{"formula": "BaTiO3 (ceramic, 343 K)", "source": "measured", "piezoelectric coefficient d31 [pC/N]": -55}
{"formula": "BaTiO3 (magnitude only, 298 K)", "source": "measured", "piezoelectric coefficient d31 [pC/N]": 36}
{"formula": "Ag3SbS3 (pyrargyrite)", "source": "measured", "piezoelectric coefficient d31 [pC/N]": -19.5}
{"formula": "PbMg0.2233Nb0.4467Ti0.33O3 (rhombohedral, single domain state)", "source": "measured", "piezoelectric coefficient d31 [pC/N]": -90}
{"formula": "Na0.475Bi0.475Ba0.05TiO3 (rhombohedral, [001]c-poled, multidomain)", "source": "measured", "piezoelectric coefficient d31 [pC/N]": -113}
{"formula": "Pb(Mg0.23Nb0.46Ti0.31)O3 (optimised crystal cut, approximate value)", "source": "measured", "piezoelectric coefficient d31 [pC/N]": -1800}
{"formula": "CdSe (hexagonal, 298 K)", "source": "measured", "piezoelectric coefficient d31 [pC/N]": -3.92}
{"formula": "Na0.5K0.5NbO3", "source": "measured", "piezoelectric coefficient d31 [pC/N]": -50}